composition & method & Schottky defect formation energy [eV] \\
\hline
RbCl (enthalpy at elevated temperatures) & experiment & 2.52 \\
KCl (543 to 913 K) & experiment & 2.26 \\
NaCl (formation enthalpy) & experiment & 2.3 \\
CsI (per vacancy pair) & experiment & 1.9 \\
RbI & experiment & 2.1 \\
LiF & experiment & 2.2 \\
KF (673 to 1063 K) & experiment & 2.64 \\
NaI (analysis excluding strongly curved region near melting) & experiment & 2.02 \\